Some typical values of the energy gap are 0 eV for Cs2Mo12Se14, 0 eV for Mo0.5Ru0.5, 0 eV for HoMo6Se8, 0 eV for MoAl3, 0 eV for Mo5Si3 and 0 eV for MoC0.5.